Values from experiment

K2HfF6 (monoclinic) | measured | unit cell a = 6.54 Å, b = 11.39 Å, c = 6.87 Å